Experimental results

Ge0.90Mn0.10 (powder) | experimental | unit cell a = 5.665 Å
Ca5(AsO4)3OH (johnbaumite) | experimental | unit cell a = 9.7 Å, c = 6.93 Å
Sc2O3 (Ia-3, bixbyite) | experimental | unit cell a = 9.844 Å
VN (Fm-3m, NaCl type, stoichiometric composition) | experimental | unit cell a = 4.134 Å
Y2Pb(SiS4)2 | experimental | unit cell c = 25.868 Å
Al5Rh (decagonal quasicrystal, rounded period along tenfold axis, along c) | experimental | unit cell c = 16 Å
LiAl5O8 (spinel type) | experimental | unit cell a = 7.927 Å
Co(NH3)5(S2O3)Cl(H2O) | experimental | unit cell a = 13.12 Å, b = 7.97 Å, c = 10.29 Å